Reported measurements

According to lab measurements, C (Fd-3m, diamond, mineral specific gravity) has a density of 3.52 g/cm³.